{"formula": "Se (amorphous, derived from measured elastic constants)", "source": "lab-measured", "Poisson's ratio": 0.33}
{"formula": "Pd (polycrystal, polycrystalline average)", "source": "lab-measured", "Poisson's ratio": 0.38}
{"formula": "Ta (body-centered cubic)", "source": "lab-measured", "Poisson's ratio": 0.35}
{"formula": "Ti2AlC0.5N0.5 (211 MAX phase)", "source": "lab-measured", "Poisson's ratio": 0.18}
{"formula": "AlB12", "source": "lab-measured", "Poisson's ratio": 0.077}
{"formula": "Cu (polycrystal, rod, 291 K)", "source": "lab-measured", "Poisson's ratio": 0.35}
{"formula": "Fe0.92O (Fm-3m, rock salt, Hill average from single-crystal constants, 298 K)", "source": "lab-measured", "Poisson's ratio": 0.38}
{"formula": "Al0.1CrFeCoNi (polycrystal, fcc, as-cast)", "source": "lab-measured", "Poisson's ratio": 0.3}
{"formula": "Rb (Im-3m, bcc (A2))", "source": "lab-measured", "Poisson's ratio": 0.29}
{"formula": "KCl (Fm-3m, rock salt, Hill average of single-crystal elastic constants, 298 K)", "source": "lab-measured", "Poisson's ratio": 0.27}
{"formula": "KNiF3 (Pm-3m, cubic perovskite, Hill average of measured single-crystal elastic constants, 298 K)", "source": "lab-measured", "Poisson's ratio": 0.27}
{"formula": "SiO2", "source": "lab-measured", "Poisson's ratio": 0.082}